composition	refractive index (lab-measured)
Na2ZrSi4O11 (C2/c, at 589 nm, vlasovite, greatest principal value)	1.628
FeO(OH) (at 589 nm, lepidocrocite, middle principal value)	2.21
NaCl (at 1600 nm)	1.528
ZnCO3 (R-3c, at 589 nm, smithsonite, 97% ZnCO3, 3% (Ca,Fe)CO3, in the basal plane)	1.849
Se (amorphous, at 10600 nm)	2.421
Dy2O3 (at 589 nm, C-type)	1.974
Al2O3 (sapphire, millimetre wave, around 150 GHz, along c)	3.4
LaCl3 (at 350 nm, Ce-doped)	2.05
Cs2Fe(SO4)2(H2O)6 (at 589 nm, Tutton's salt, least principal value)	1.5003
PbF2 (Fm-3m, at 9000 nm, fluorite)	1.655
CaMg(CO3)2 (at 535 nm, dolomite, natural crystal, along c)	1.5115
RbTiOAsO4 (at 587.56 nm, least principal value, 293 K)	1.8364
NaAlSi3O8 (P-1, at 589 nm, albite, natural, Ab 96.4 mol%, middle principal value)	1.5328
MgAl2O4 (Fd-3m, at 589 nm, spinel, natural gem mineral)	1.718
TiO2 (Pbca, at 589 nm, brookite, middle principal value)	2.585
SiO2 (at 589 nm, tridymite, greatest principal value)	1.471
Cr (at 200 nm, 298 K)	1.3968
Mg3B2(OH)6(PO4)2(H2O)6 (at 589 nm, lueneburgite, middle principal value)	1.54
Al2O3 (at 587.6 nm, ruby, Cr-doped (ruby), along c, 295 K)	1.7601
CaAl12O19 (at 589 nm, β-alumina, least principal value)	1.75
PbFCl (P4/nmm, at 589.3 nm, matlockite, along c)	2.006
Ca2Mn(AsO4)2(H2O)2 (at 589 nm, brandtite, greatest principal value)	1.724
SiO2 (at 110254 nm, quartz, in the basal plane)	2.1228
NH4Fe(SO4)2(H2O)12	1.488
Na3AlF6 (film, cryolite, evaporated film, approximate)	1.35
MnF2 (at 589 nm, tetragonal, least principal value)	1.475
Cu (at 347 nm)	1.19
MgSiO3 (at 589 nm, enstatite, anisotropic crystal)	1.65
K2Mg2(SO4)3 (at 671 nm, langbeinite)	1.5323
Ca(UO2)2(AsO4)2(H2O)8 (at 589 nm, uranospinite, natural, biaxial 2V 46 deg, water content variable, middle principal value)	1.582
Mg3(AsO4)2(H2O)8 (at 589 nm, hoernesite, greatest principal value)	1.594
(NH4)2SiF6 (at 589 nm, bararite, along c)	1.391